{"formula": "ErCrO3 (orthorhombic)", "source": "measured", "unit cell": "c = 7.515 Å"}